{"formula": "Ni0.5Li0.5Fe2O3.5F0.5", "source": "experimental", "Curie temperature [K]": 863}
{"formula": "Ni52Co3Fe18Ga27", "source": "experimental", "Curie temperature [K]": 337}
{"formula": "Er6Fe11.5Mn11.5 (Fm-3m, Th6Mn23 type)", "source": "experimental", "Curie temperature [K]": 60}
{"formula": "Nd5Co19B6", "source": "experimental", "Curie temperature [K]": 380}
{"formula": "YFe3", "source": "experimental", "Curie temperature [K]": 580}
{"formula": "GdN (film)", "source": "experimental", "Curie temperature [K]": 40}
{"formula": "MnAu4 (I4/m, Ni4Mo type)", "source": "experimental", "Curie temperature [K]": 360}
{"formula": "Rb2CrCl4", "source": "experimental", "Curie temperature [K]": 52}
{"formula": "Ni3B7O13I (boracite, approximate)", "source": "experimental", "Curie temperature [K]": 60}
{"formula": "Cr3Te4", "source": "experimental", "Curie temperature [K]": 325}
{"formula": "Y2Fe14B", "source": "experimental", "Curie temperature [K]": 571}
{"formula": "Dy (helix to ferromagnet)", "source": "experimental", "Curie temperature [K]": 87}